Values from experiment

Researchers measured Y0.5Ca0.5MnO3 (perovskite) and found that its magnetic order is antiferromagnetic.

When NdPd3S4 (powder, NaPt3O4 type, propagation vector (1,0,0), zero field) is measured, the magnetic order is antiferromagnetic.

When PrNi2As2 (HT) is measured, the magnetic order is antiferromagnetic.

Researchers measured Fe16N2 (I4/mmm, α″, 298 K) and found that its magnetic order is ferromagnetic.

When FeO (rhombohedral) is measured, the magnetic order is antiferromagnetic.

Researchers measured ErGaO3 (orthorhombic) and found that its magnetic order is antiferromagnetic.

Researchers measured Fe1.3Ti0.7O3 (R-3, polycrystal, ilmenite, 78 K) and found that its magnetic order is ferrimagnetic.

Researchers measured TbP (type II) and found that its magnetic order is antiferromagnetic.

When HoZn2 (Imma, KHg2 type) is measured, the magnetic order is antiferromagnetic.

When YFeWO6 (Pna21) is measured, the magnetic order is antiferromagnetic.

Researchers measured Cu0.6Co0.4Fe1.4Al0.6O4 (Fd-3m, polycrystal, spinel) and found that its magnetic order is ferrimagnetic.

Researchers measured ErCoAl (P63/mmc, MgZn2 type) and found that its magnetic order is ferromagnetic.

When TbPd2Si2 (helicoidal) is measured, the magnetic order is antiferromagnetic.

When MnO2 (helical) is measured, the magnetic order is antiferromagnetic.

Researchers measured La1.4Sr1.6Mn2O7 (ferromagnetic MnO2 bilayers coupled antiferromagnetically along c, 4.2 K) and found that its magnetic order is antiferromagnetic.

Researchers measured Mn2N0.86 (ε-type, defective NiAs type, collinear) and found that its magnetic order is antiferromagnetic.

When PrMg (Pm-3m, cubic) is measured, the magnetic order is antiferromagnetic.

Researchers measured ErCrO3 (low-temperature state, below reorientation transition) and found that its magnetic order is antiferromagnetic.

When SmCo4B (P6/mmm) is measured, the magnetic order is ferromagnetic.

When FePS3 (monolayer, zigzag order) is measured, the magnetic order is antiferromagnetic.

Researchers measured FeRh (near-equiatomic, becomes ferromagnetic on heating) and found that its magnetic order is antiferromagnetic.

When CePd2Sn2 is measured, the magnetic order is antiferromagnetic.

When Er (P63/mmc, hcp, conical spiral with net c-axis moment, below about 19 K) is measured, the magnetic order is ferromagnetic.

When Nd0.45Sr0.55MnO3 (A-type, at low temperatures) is measured, the magnetic order is antiferromagnetic.

When FeCl2 (metamagnetic, ferromagnetic in applied field) is measured, the magnetic order is antiferromagnetic.

Researchers measured PrMo6S8 (Chevrel phase) and found that its magnetic order is antiferromagnetic.

Researchers measured PbFe12O19 and found that its magnetic order is ferrimagnetic.

When Y2Fe14B is measured, the magnetic order is ferromagnetic.

Researchers measured ZnCr2O4 (cubic spinel) and found that its magnetic order is antiferromagnetic.

When VPt3 (atomically ordered) is measured, the magnetic order is ferrimagnetic.

Researchers measured PuPd3 (Pm-3m, AuCu3 type) and found that its magnetic order is antiferromagnetic.

When Cr5S6 (trigonal NiAs-Cd(OH)2 superstructure, spiral below 158 K, ferrimagnetic above) is measured, the magnetic order is antiferromagnetic.